Values from experiment

Experiment gives CsGeCl3 (perovskite, may be a minimum value from hysteresis loops, 298 K) a spontaneous polarisation of 15 μC/cm².
Experiment gives Bi4Ti3O12 (monoclinic, along c) a spontaneous polarisation of 4 μC/cm².
Experiments find that LiTaO3 (along polar axis, well below Curie temperature, along c) has a spontaneous polarisation of 50 μC/cm².
Experiments find that RbH2PO4 (saturation value) has a spontaneous polarisation of 5.6 μC/cm².
Experiments find that KNbO3 (tetragonal) has a spontaneous polarisation of 37 μC/cm².
Experiments find that Ba0.75Bi8.32Ti7O27 (BiT-BBTi superlattice-structured (m=3 and m=4) layered perovskite, along a, 298 K) has a spontaneous polarisation of 52 μC/cm².
Experiment gives Sr0.5Ba0.5Nb2O6 a spontaneous polarisation of 27 μC/cm².
Experiments find that SbSI (Pna21) has a spontaneous polarisation of 25 μC/cm².